CaF2 by measurement -> elastic constant C12 45 GPa
Al2O3 (R-3c, sapphire) by measurement -> elastic constant C12 163 GPa
Ti0.731Nb0.224Zr0.019Ta0.007O0.019 (Im-3m, β (bcc)) by measurement -> elastic constant C12 104 GPa
(ZrO2)0.9187(Y2O3)0.0813 (cubic, 298 K) by measurement -> elastic constant C12 96 GPa
CaMgSiO4 (monticellite (olivine), 298 K) by measurement -> elastic constant C12 59 GPa
Bi (trigonal, 298 K) by measurement -> elastic constant C12 23 GPa
Ni2SiO4 (olivine, 298 K) by measurement -> elastic constant C12 109 GPa
Pr (P63/mmc, α, double close-packed hexagonal, 300 K) by measurement -> elastic constant C12 23 GPa